compound & method & Vickers hardness [GPa] \\
\hline
Ti2AlC0.7 (polycrystal, 211 MAX phase, 50 N load, 6 um grains) & experiment & 5.8 \\
KCl & experiment & 0.091 \\
Al2O3 & experiment & 19.6 \\
Si3N4 (ceramic) & experiment & 20 \\